Zr (α (hcp), 293 K) | lab-measured | density 6.5 g/cm³
NiAs (niccolite) | lab-measured | density 7.776 g/cm³
K2S6 | lab-measured | density 2.21 g/cm³
W3O (β-W, theoretical (fully dense) density) | lab-measured | density 14.4 g/cm³